Laboratory data

- Si3N4 (crystalline, 293 K): Young's modulus (experimental) 380 GPa